Experimental results

When NaSn5Pb13BiTe20 (polycrystal, cubic) is measured, the unit cell is a = 6.436 Å. When GdBa2Cu3O7 (ceramic, orthorhombic YBa2Cu3O7 type) is measured, the unit cell is a = 3.82 Å, b = 3.88 Å, c = 11.63 Å. Researchers measured CsDySiS4 (orthorhombic) and found that its unit cell is a = 6.343 Å, b = 6.667 Å, c = 17.684 Å. Researchers measured CdO (film, nanocrystalline, sprayed from 0.1 M solution) and found that its unit cell is a = 4.711 Å. Researchers measured Cr2S3 (R-3, rhombohedral) and found that its unit cell is a = 5.939 Å, c = 16.65 Å. Researchers measured Ce2Fe2C3 (powder, hexagonal) and found that its unit cell is a = 8.647 Å, c = 10.53 Å. Researchers measured Ca((UO2)3(SeO3)2(OH)4)(H2O)4 (piretite) and found that its unit cell is a = 7.01 Å, b = 17.135 Å, c = 17.606 Å. When NiO (Fm-3m, NaCl type, cubic phase, above about 470 K) is measured, the unit cell is a = 4.2 Å.